Measured properties

| formula | Debye temperature [K], lab-measured |
|---|---|
| Fe (Im-3m, bcc, from specific heat between θ/2 and θ, calorimetric) | 400 |